Laboratory data

When Ba(Zn0.33Ta0.67)O3 (perovskite-type) is measured, the density is 7.953 g/cm³. When Ac2O3 (printed as specific gravity) is measured, the density is 9.19 g/cm³. When AuSn (specific gravity of alloy at this composition, 287.8 K) is measured, the density is 11.833 g/cm³. When Pt0.779Rh0.221 (thermocouple alloy, 13 wt% Rh) is measured, the density is 19.55 g/cm³.